Values from experiment

formula	Poisson's ratio (measured)
Mg1.8Fe0.2SiO4 (olivine, isotropic, derived from measured elastic moduli, 1000 K)	0.255
CdS (polycrystal, hexagonal, 293 K)	0.38
Ta (Im-3m, bcc)	0.351
NaCl (Fm-3m, rock salt, Hill average of measured single-crystal constants, 295 K)	0.255